Laboratory data

Tl (P63/mmc, hcp, for Tl, in the basal plane) by measurement -> diffusion prefactor D0 0.4 cm²/s
Ti (polycrystal, β, first of two Arrhenius terms, for Mn, 1173 to 1873 K) by measurement -> diffusion prefactor D0 0.0061 cm²/s
KI (for Xe, 293 to 573 K) by measurement -> diffusion prefactor D0 10 cm²/s
Co0.938Ni0.062 (for Ni, 1486 to 1641 K) by measurement -> diffusion prefactor D0 5.4 cm²/s